| composition | unit cell, experimental |
|---|---|
| Bi1.6Pb0.4Sr1.35Pr0.65CuO6.27 (ceramic) | a = 5.383 Å, b = 5.374 Å, c = 24.351 Å |
| Sm7Rh3 (P63mc, Th7Fe3 type) | a = 9.903 Å, c = 6.248 Å |
| Sc2O3 (Ia-3, cubic C-type (bixbyite)) | a = 9.849 Å |
| SrB6 (cubic) | a = 4.193 Å |
| ZrSe2 (P-3m1) | c = 6.137 Å |
| Sr2(Ta0.88Nb0.12)2O7 (773 K) | a = 3.967 Å, b = 27.325 Å, c = 5.723 Å |
| Cu2ZnSnSe4 (tetragonal) | c = 11.347 Å |
| NaNH2BH3 (orthorhombic) | c = 5.674 Å |
| LaF3 (P-3c1, hexagonal LaF3 type) | a = 7.186 Å, c = 7.352 Å |
| Ca2B5O8(OH)2Cl (parahilgardite) | a = 6.31 Å, b = 6.484 Å, c = 17.5 Å |
| K3UF7 (orthorhombic) | a = 6.59 Å, b = 8.3 Å, c = 7.2 Å |
| Pb0.15Nb3S4 (hexagonal) | a = 9.626 Å, c = 3.39 Å |
| KAlSi3O8 (powder, sanidine) | a = 8.6 Å, b = 13.008 Å, c = 7.178 Å |
| In2CdO4 (tetragonal) | a = 6.129 Å, c = 9.895 Å |
| MoB (TlI type, high-temperature form, Amma setting) | a = 3.08 Å, b = 3.16 Å |
| YNiGa (TiNiSi type) | a = 6.891 Å, b = 4.297 Å, c = 7.307 Å |
| TaN (powder, cubic) | a = 4.323 Å |
| NaAl3Si3O10(OH)2 (paragonite, natural, K-bearing (2.17 wt% K2O)) | a = 5.13 Å, b = 8.89 Å |
| Mo6Co7 (μ) | a = 4.762 Å, c = 25.61 Å |
| Mn0.51Pd0.49 (Pm-3m, β, CsCl type, 935 K) | a = 3.15 Å |
| Au5Ba (P6/mmm, CaZn5 type) | a = 5.69 Å, c = 4.54 Å |
| Ni2(OH)3Cl (P-3m1, α, C6 type) | c = 5.51 Å |
| GaAs0.9Sb0.1 (homogeneously melted and annealed) | a = 5.675 Å |
| Fe2(PO4)(OH) (wolfeite) | a = 12.319 Å, b = 13.23 Å, c = 9.84 Å |
| (NH4)InSnSe4 (tetragonal) | a = 8.373 Å, c = 6.719 Å |
| CuGa0.25In0.75Se2 (film, chalcopyrite, sphalerite subcell, spray-pyrolysed) | a = 5.76 Å |
| Hg3S2Cl2 (β, indexed as primitive cubic) | a = 17.943 Å |
| Na2MgAlF7 (weberite) | a = 7.3 Å, b = 7.06 Å, c = 9.99 Å |
| Al0.998Be0.002 (Fm-3m, fcc (A1), solid solution at solubility limit) | a = 4.047 Å |
| NiS2 (Pa-3, pyrite) | a = 5.68 Å |
| Th3Si2 | a = 7.84 Å, c = 4.152 Å |
| Sr0.5Zr2(PO4)3 (R-3, ceramic) | a = 8.705 Å, c = 23.339 Å |